Task: give the experimental result for Mg2SiO4 (olivine, Fe-Mg interdiffusion, extrapolated to pure forsterite, for Fe, along c).
Answer: activation energy of diffusion 252 kJ/mol